composition, source, bond length [Å]
"UGaNi (P-62m, Fe2P type, for Ga-Ni)", measured, 2.54
"Tl2Ba2CaCu2O8 (2212, to O2 site; Tl displaced, partly Cu-substituted, for Tl-O, 160 K)", measured, 1.997
"Hf (P63/mmc, hcp, for Hf-Hf)", measured, 3.16
"Tb2(Pt(CN)4)3(H2O)21 (Pt-Pt spacing along chain, for Pt-Pt)", measured, 3.18
"UGaNi (P-62m, Fe2P type, for U-Ga)", measured, 2.97
"CdAs2 (I4122, for As-As)", measured, 2.43
"Th (Im-3m, β, bcc (A2), for Th-Th, 1723 K)", measured, 3.559
"N4S4F4 (longer of two S-N bonds in ring, for S-N)", measured, 1.66
"U2N2As (P-3m1, La2O3 type, for U-As)", measured, 2.97
"ZnWO4 (P2/c, sanmartinite, 2 short axial bonds of compressed ZnO6 octahedron, for Zn-O)", measured, 1.95
"Ce (Fm-3m, fcc, for Ce-Ce)", measured, 3.63
"Cs2Re3Br11 (terminal Br, in plane, for Re-Br)", measured, 2.72